composition, source, defect level below the conduction band [eV]
"Si (acceptor, -/0, substitutional, for Pt)", lab-measured, 0.23